composition, source, formation enthalpy [kJ/mol]
LiI (298.15 K), lab-measured, -270.41
"CsF (Fm-3m, NaCl type)", lab-measured, -555
KMnO4 (orthorhombic), lab-measured, -829
K2SO3, lab-measured, -1119
MnI2 (298 K), lab-measured, -238.9
"Ca2SiO4 (Pnma, γ, 298 K)", lab-measured, -2253
"PbS (Fm-3m, galena, 298 K)", lab-measured, -100.42
K2CO3 (monoclinic), lab-measured, -1150